| composition | thermal conductivity [W/(m K)], measured |
|---|---|
| BeO (300 K) | 370 |